Measured properties

[measured] Cu (whisker, initial modulus, along [100]): Young's modulus = 60 GPa
[measured] ZrC (cubic): Young's modulus = 414 GPa
[measured] MgAl2O4 (ceramic): Young's modulus = 250 GPa
[measured] Y3Al5O12 (Ia-3d, garnet, doped with 1 at.% Nd): Young's modulus = 290 GPa
[measured] Ba (bcc): Young's modulus = 12 GPa
[measured] Al2O3 (R-3c, polycrystal, alpha, 1473 K): Young's modulus = 370 GPa
[measured] Te (hexagonal): Young's modulus = 41 GPa
[measured] Ni (99.7% purity, 273 K): Young's modulus = 225 GPa
[measured] Mg (P63/mmc, hcp, average modulus): Young's modulus = 41 GPa
[measured] YLiF4 (Nd-doped): Young's modulus = 75 GPa
[measured] Cd (low reliability, 293 K): Young's modulus = 62 GPa
[measured] Sn (annealed, 73 K): Young's modulus = 61 GPa
[measured] Ni (polycrystal, 298 K): Young's modulus = 204 GPa
[measured] Fe (polycrystal, commercially pure iron): Young's modulus = 206 GPa
[measured] TlCl: Young's modulus = 25 GPa
[measured] Sc (P63/mmc, polycrystal, hcp, 296 K): Young's modulus = 76 GPa
[measured] Fe (whisker, nominal value): Young's modulus = 193 GPa
[measured] NbC0.96 (preferred value, hot-pressed): Young's modulus = 490 GPa
[measured] Pb: Young's modulus = 22 GPa
[measured] GaAs ((111) face, in the plane of a (111) wafer): Young's modulus = 121 GPa
[measured] Se: Young's modulus = 24 GPa
[measured] Ge (n-type, along [111], 298 K): Young's modulus = 155 GPa
[measured] Fe (α, along [100]): Young's modulus = 130 GPa
[measured] Al2O3 (ceramic, 99% Al2O3 ceramic, bulk density 3.90 g/cm3): Young's modulus = 382 GPa
[measured] Zn (hexagonal): Young's modulus = 105 GPa
[measured] Y2O3: Young's modulus = 179 GPa
[measured] Al2O3 (ceramic, corundum): Young's modulus = 407 GPa
[measured] SiC (microscale structure): Young's modulus = 400 GPa
[measured] LaB6 (derived from measured elastic constants, along [100], 300 K): Young's modulus = 452 GPa
[measured] Pt0.826Rh0.174 (10 wt% Rh, 1073 K): Young's modulus = 179 GPa
[measured] TiC: Young's modulus = 440 GPa
[measured] Fe (Im-3m, bcc): Young's modulus = 195 GPa